Experimental results

K (value at 0 K) by measurement -> work function 2.2 eV
Ca12Al14O32 (C12A7 electride (C12A7:e-), approximate; surface mechanically polished in ultrahigh vacuum; extrapolated to zero bias and zero photocurrent) by measurement -> work function 2.4 eV
Mg (film, film on quartz) by measurement -> work function 3.7 eV
Ca (average of several sources) by measurement -> work function 2.7 eV
Si (Fd-3m, diamond) by measurement -> work function 5 eV
WC (approximate value) by measurement -> work function 4.3 eV
W ((116) face, relative to W foil reference taken as 4.55 eV) by measurement -> work function 4.6 eV
LaB6 ((321) face, clean, bulk B/La = 5.74, 298 K) by measurement -> work function 3 eV